Values from experiment

BiRe2O6 (C2/c, shortest of six distinct Re-O distances, for Re-O) | measured | bond length 1.926 Å
NaNO3 (uncorrected for thermal motion, for N-O, 298 K) | measured | bond length 1.245 Å